Values from experiment

- Ti0.18Fe2.82O4 (spinel, along [111], 80 K): saturation magnetostriction (measured) 86 10⁻⁶
- NiFe2O4 (polycrystal, non-oriented polycrystal, 298 K): saturation magnetostriction (measured) -26 10⁻⁶
- Fe3O4 (Fd-3m, spinel, along [111]): saturation magnetostriction (measured) 78 10⁻⁶
- Ni0.77Fe0.23 (78% Ni, taken as weight percent, quenched, along [111], 298 K): saturation magnetostriction (measured) 1.7 10⁻⁶
- (CoO)0.38(Fe2O3)0.62 (polycrystal, 298 K): saturation magnetostriction (measured) -80 10⁻⁶
- Fe0.938Si0.062 (3.2 wt% Si, along [100], 298 K): saturation magnetostriction (measured) 23 10⁻⁶
- Co0.74Fe0.26 (polycrystal, in a field of 1.12e5 A/m; composition converted from wt%): saturation magnetostriction (measured) 114 10⁻⁶
- Fe3Al (disordered bcc, quenched, disordered, along [111]): saturation magnetostriction (measured) 15 10⁻⁶
- Fe (bcc, along [100], 298 K): saturation magnetostriction (measured) 22 10⁻⁶
- Fe (alpha, along [100]): saturation magnetostriction (measured) 21 10⁻⁶
- Ni94.7Co0.4Sn4.9 (polycrystal, 290 K): saturation magnetostriction (measured) -16 10⁻⁶
- Fe0.933Si0.067 (3.5 wt% Si, along [100]): saturation magnetostriction (measured) 24 10⁻⁶
- Fe2O3 (polycrystal, maghemite (gamma)): saturation magnetostriction (measured) -8.9 10⁻⁶
- Tm3Fe5O12 (Ia-3d, garnet, along [111], 78 K): saturation magnetostriction (measured) -31 10⁻⁶
- Fe0.81Ga0.19 (polycrystal, A2, directionally grown rod, 10 mm/h, along rod axis, strong <001> texture, 74.1 MPa compressive prestress): saturation magnetostriction (measured) 294 10⁻⁶
- Fe83Ga17 (polycrystal, as-cast): saturation magnetostriction (measured) 73 10⁻⁶